Experiments find that Pt (291 K) has a density of 22 g/cm³.
Experiments find that MgCO3 (298 K) has a density of 3 g/cm³.